Experimental results

Experiments find that ZnS (at 589 nm, along c) has a refractive index of 2.378. Experiment gives LiF (at 1083 nm) a refractive index of 1.3865. Experiment gives Al2O3 (film, laser-CVD film) a refractive index of 1.63. Experiments find that K2MnF5 (at 589 nm, greatest principal value) has a refractive index of 1.449. Experiments find that BaSO4 (Pnma, at 589 nm, baryte, natural, about 4% Sr and 2% Ca, greatest principal value) has a refractive index of 1.647. Experiments find that LiNbO3 (R3c, at 650 nm, 0.5 wt% MgO added, in the basal plane, 298 K) has a refractive index of 2.2862. Experiments find that As2S3 (amorphous, at 1150 nm, glass) has a refractive index of 2.46. Experiment gives (CaSO4)2(Na2SO4)3 (at 589 nm, middle principal value) a refractive index of 1.495. Experiments find that Zr0.9Y0.2O2.1 (at 589 nm, cubic, ZrO2-10 mol% Y2O3) has a refractive index of 2.2. Experiment gives BaAl2Si3O10(H2O)4 (at 535 nm, edingtonite, least principal value) a refractive index of 1.541. Experiments find that Ca3(SO4)(CO3)Si(OH)6(H2O)12 (P63, at 589 nm, thaumasite, in the basal plane) has a refractive index of 1.507. Experiments find that CdS (at 589.3 nm, along c) has a refractive index of 2.52. Experiment gives MgSO4(H2O)6 (at 589 nm, hexahydrite, least principal value) a refractive index of 1.438. Experiments find that TiO2 (P42/mnm, at 589 nm, rutile, synthetic, Verneuil-grown, in the basal plane) has a refractive index of 2.62. Experiment gives Mg3Si2O5(OH)4 (at 589 nm, antigorite, mean index) a refractive index of 1.57. Experiment gives CaB2Si2O8 (at 589 nm, danburite, middle principal value) a refractive index of 1.637. Experiment gives ZnSO4 (Pnma, at 589 nm, orthorhombic, middle principal value) a refractive index of 1.669. Experiment gives (NH4)2FeCl5(H2O) (at 589 nm, middle principal value) a refractive index of 1.775. Experiments find that Ca2Fe3O2(AsO4)3(H2O)2 (at 589 nm, kolfanite, least principal value) has a refractive index of 1.81. Experiment gives KIO3 (at 589 nm, monoclinic, middle principal value) a refractive index of 1.828. Experiments find that ZnS (at 1400 nm, α, along c, 298 K) has a refractive index of 2.288. Experiments find that InSb (at 365 nm, 300 K) has a refractive index of 3.51. Experiment gives Er2(SO4)3(H2O)8 (at 589 nm, least principal value) a refractive index of 1.547. Experiments find that Os (polycrystal, at 729 nm) has a refractive index of 3.7. Experiment gives CaTh(PO4)2 (P21, at 589 nm, brabantite, natural mineral, middle principal value) a refractive index of 1.73. Experiments find that InSb (infrared) has a refractive index of 4. Experiments find that CaZn2(PO4)2(H2O)2 (at 589 nm, scholzite, greatest principal value) has a refractive index of 1.596. Experiment gives Pb3(CO3)2(OH)2 (at 589 nm, hydrocerussite, artificial crystals, along c) a refractive index of 1.94. Experiments find that Fe(TaO3)2 (at 671 nm, tapiolite, in the basal plane) has a refractive index of 2.27. Experiment gives ZnO (P63mc, film, at 632.8 nm, wurtzite, sputtered, c axis normal to film) a refractive index of 1.973. Experiment gives ZnS (film, usable 400-14000 nm) a refractive index of 2.35. Experiments find that PbSO4PbO (monoclinic, greatest principal value) has a refractive index of 2.02.